By experiment, one obtains for SnNbS3 (orthorhombic) a unit cell of c = 11.783 Å.